compound	density (experimental) [g/cm³]
HgS (red, trigonal)	8.13
B3Si (rhombic)	2.52